Reported measurements

In the laboratory, YbH2 (PbCl2 type, 298 K) shows a unit cell of a = 5.904 Å, b = 3.57 Å, c = 6.792 Å.

In the laboratory, Mn3Al2Si3O12 (body-centred cubic) shows a unit cell of a = 11.63 Å.

In the laboratory, Ir (cubic) shows a unit cell of a = 3.839 Å.

In the laboratory, Ba(Li0.5Os0.5)O3 (Fm-3m, (NH4)3FeF6 type) shows a unit cell of a = 8.1 Å.

According to lab measurements, NiSO3(H2O)6 (R3, hexagonal) has a unit cell of c = 8.96 Å.

According to lab measurements, NbS2Cl2 (NbS2Cl2 type, monoclinic, F2/m setting, Z = 8) has a unit cell of c = 6.27 Å.

In the laboratory, BaCl2 (Fm-3m, cubic high-temperature, above 920 C) shows a unit cell of a = 7.6 Å.

According to lab measurements, Cu6GeWS8 (catamarcaite, hexagonal) has a unit cell of a = 7.524 Å, c = 12.39 Å.

In the laboratory, Pb3O4 (P42/mbc, minium) shows a unit cell of a = 8.788 Å, c = 6.551 Å.

According to lab measurements, KEuSiS4 (monoclinic) has a unit cell of a = 6.426 Å, b = 6.582 Å, c = 8.566 Å.

According to lab measurements, LaOCl (P4/nmm, PbFCl type) has a unit cell of a = 4.113 Å, c = 6.871 Å.

In the laboratory, Bi2Sr1.5Ca1.5Cu2O8.22 (orthorhombic) shows a unit cell of c = 30.635 Å.